Te was studied experimentally, and its work function equals 4.65 eV.
Yb2O3 (effective work function, 1850 K) was studied experimentally, and its work function equals 3.3 eV.
As measured, W (Richardson plot, A = 60.2 A/cm2/K2) is found to have a work function of 4.52 eV.
LaB6 (effective thermionic value with Richardson constant 29 A/cm2/K2) was studied experimentally, and its work function equals 2.66 eV.